| composition | resistivity [μΩ cm], experimental |
|---|---|
| Cu0.683Ni0.317 (300 K) | 36.76 |
| Al73Mn27 (T-phase, 298 K) | 5080 |
| Au0.99Mg0.01 (disordered solid solution, probably at room temperature) | 3.4 |
| Al (conductivity, 99.999% purity, 293 K) | 2.63 |
| Pu (δ', body-centered tetragonal, high-temperature phase, true measurement temperature unclear) | 105 |
| Sc (polycrystal, 298 K) | 51.41 |
| Al (typical value) | 2.83 |
| Pd0.503Ag0.497 (formula converted from nominal weight percent) | 31.5 |
| Ag0.99Mn0.01 (295 K) | 4 |
| W (bcc, ideal, residual resistivity subtracted, 295 K) | 5.33 |
| Nb (Im-3m, bcc, 293 K) | 14.6 |
| MoSi2 (film, lowest reported thin-film value, 295 K) | 40 |
| Ge50Al40Cr10 (amorphous, melt-spun metallic glass, 298 K) | 825 |
| Au (99.999% purity, 293 K) | 2.25 |
| Cu0.854Zn0.146 (formula converted from nominal weight percent) | 4.7 |
| Mg (P63/mmc, hcp, along a, 293 K) | 4.48 |